Values from experiment

- MnMoO4 (α): unit cell (measured) c = 7.143 Å
- PbTeO3 (monoclinic): unit cell (measured) a = 26.555 Å, b = 4.593 Å, c = 17.958 Å
- NiCrO3 (corundum, 298 K): unit cell (measured) a = 4.925 Å, c = 13.504 Å
- La2CuO4 (orthorhombic, distorted K2NiF4 type, reported as Abma, a < b): unit cell (measured) b = 5.402 Å
- Ag2In2GeS6 (monoclinic): unit cell (measured) b = 7.212 Å
- NiMnSb (Heusler): unit cell (measured) a = 5.92 Å
- Ni2.86Te2 (P4/nmm, tetragonal, high-temperature form): unit cell (measured) a = 3.782 Å, c = 6.062 Å
- NbN: unit cell (measured) a = 4.41 Å
- Zn16Ti (Zn15Ti type, oC68): unit cell (measured) a = 7.721 Å, b = 11.45 Å, c = 11.756 Å
- Co3K2(P2O7)2(H2O)2: unit cell (measured) a = 9.229 Å, b = 8.11 Å, c = 9.122 Å
- ZnGeAs2 (I-42d, chalcopyrite): unit cell (measured) a = 5.67 Å, c = 11.14 Å
- Yb2Ni15B9 (298 K): unit cell (measured) a = 15.848 Å
- LuTe2 (P4/nmm, Cu2Sb type): unit cell (measured) a = 4.222 Å, c = 8.807 Å
- Nd (hexagonal ABAC): unit cell (measured) a = 3.66 Å
- BiFeO3 (R3c, ceramic, phase in multiphase sample milled 5 h and sintered at 850 °C): unit cell (measured) a = 5.582 Å, c = 13.875 Å
- Co2SiO4 (Fd-3m, spinel): unit cell (measured) a = 8.137 Å
- CaFCl (P4/nmm, PbFCl type): unit cell (measured) c = 6.809 Å
- Ti0.90Sn0.10 (P63/mmc, αTi, cph (Mg type)): unit cell (measured) a = 2.957 Å, c = 4.744 Å
- SmH3 (hexagonal (hcp metal sublattice)): unit cell (measured) a = 3.77 Å, c = 6.77 Å
- NpO2 (Fm-3m, fluorite structure): unit cell (measured) a = 5.44 Å
- Pb2Bi4Ti5O18: unit cell (measured) a = 5.461 Å, b = 5.461 Å, c = 49.7 Å
- Mn2SiO4 (olivine, Pbnm setting, 298 K): unit cell (measured) a = 4.871 Å, b = 10.636 Å, c = 6.232 Å
- AmF3 (P-3c1, powder, LaF3 type, along c): unit cell (measured) c = 7.225 Å
- Ca2Sm3F(SiO4)3 (P63/m, apatite): unit cell (measured) a = 9.47 Å, c = 6.952 Å
- In0.5TaS2 (metal-intercalated layer compound): unit cell (measured) a = 3.32 Å, c = 7.97 Å
- La0.4Gd0.6MgAl11O19 (P63/mmc, magnetoplumbite type): unit cell (measured) a = 5.565 Å, c = 21.89 Å
- Cu2FeSnS4 (cubic, 1073 K): unit cell (measured) a = 5.474 Å
- K2S (Fm-3m, CaF2 type): unit cell (measured) a = 7.35 Å
- Ba2FeWO6 (I4/m, rock-salt-ordered double perovskite): unit cell (measured) a = 5.745 Å, c = 8.02 Å
- GdTiO3 (orthorhombic): unit cell (measured) a = 5.407 Å, b = 5.667 Å, c = 7.692 Å
- KAl3Si3O10(OH)2 (muscovite): unit cell (measured) a = 5.19 Å, b = 9.04 Å, c = 20.08 Å
- Yb2O3 (Ia-3, cubic C-type (bixbyite)): unit cell (measured) a = 10.432 Å